It takes around 0.15 eV to lift an electron across the band gap of ReSi1.75.

The band gap of Er₂Fe₃Si₅ is 0 eV, as it is metallic.

What is the band gap of FeSi₂? It is about 0.85 eV.

VSi₂ has a band gap of 0 eV. It is a metal.

Na₂In₂SiS₆ is a wide-gap material. Its band gap is about 3.27 eV.

For Ca₂Si, $E_g$ = 0.9 eV.